{"formula": "Co2TiAl (Fm-3m, L2_1)", "source": "experimental", "Curie temperature [K]": 138}
{"formula": "Dy (ferromagnetic to helical screw transition)", "source": "experimental", "Curie temperature [K]": 87}
{"formula": "Ni0.92Cr0.08 (polycrystal, approximate)", "source": "experimental", "Curie temperature [K]": 215}
{"formula": "EuRu4P12 (Im-3, filled skutterudite)", "source": "experimental", "Curie temperature [K]": 17.8}
{"formula": "CrO2 (P42/mnm, rutile)", "source": "experimental", "Curie temperature [K]": 386}
{"formula": "Sr2MnReO6 (perovskite, ferrimagnetic)", "source": "experimental", "Curie temperature [K]": 115}
{"formula": "Eu3SiO5", "source": "experimental", "Curie temperature [K]": 11.5}
{"formula": "La(Fe0.9Si0.1)13 (Fm-3c, NaZn13 type)", "source": "experimental", "Curie temperature [K]": 199}
{"formula": "Mn1.00Fe0.88Co0.07P0.51Si0.45B0.04 (on heating, in 1 T, first-order transition)", "source": "experimental", "Curie temperature [K]": 316}
{"formula": "PuP (Fm-3m)", "source": "experimental", "Curie temperature [K]": 125}
{"formula": "UP0.75S0.25", "source": "experimental", "Curie temperature [K]": 100}
{"formula": "GdMn6Ge6", "source": "experimental", "Curie temperature [K]": 463}
{"formula": "YCo10V2 (I4/mmm, ThMn12 type)", "source": "experimental", "Curie temperature [K]": 611}
{"formula": "Fe1.9Ni0.1P", "source": "experimental", "Curie temperature [K]": 328}
{"formula": "Cr(H2O)(NH3)5Cr(CN)6", "source": "experimental", "Curie temperature [K]": 0.38}
{"formula": "Fe2MnSi (Fm-3m, L21, complex spin structure below 73 K)", "source": "experimental", "Curie temperature [K]": 205}
{"formula": "Dy (from helical phase)", "source": "experimental", "Curie temperature [K]": 85}
{"formula": "EuLiH3 (perovskite)", "source": "experimental", "Curie temperature [K]": 37}
{"formula": "Fe3Sn2 (from power-law fit of spin stiffness)", "source": "experimental", "Curie temperature [K]": 662.4}
{"formula": "CoCr2O4 (Fd-3m, ferrimagnetic below Tc, further magnetic transition at 31 K)", "source": "experimental", "Curie temperature [K]": 97}
{"formula": "FeCr2S4", "source": "experimental", "Curie temperature [K]": 165}
{"formula": "Ni2MnGa0.5Al0.5 (Fm-3m, L2_1, annealed at 673 K, approximate value)", "source": "experimental", "Curie temperature [K]": 380}
{"formula": "DyZn", "source": "experimental", "Curie temperature [K]": 137}
{"formula": "Co2TiAl (Fm-3m, L2_1 Heusler)", "source": "experimental", "Curie temperature [K]": 134}